Laboratory data

compound	Frenkel pair formation energy (lab-measured) [eV]
Cu (approximate, low-temperature recovery after irradiation, for Cu)	5.5
AgBr	1.1